Laboratory data

In the laboratory, Fe0.96Zn0.04 (interdiffusion, for Zn, 1068 to 1169 K) shows a diffusion prefactor D0 of 19 cm²/s.
In the laboratory, Ti (Im-3m, polycrystal, β, for U, 1173 to 1673 K) shows a diffusion prefactor D0 of 0.00051 cm²/s.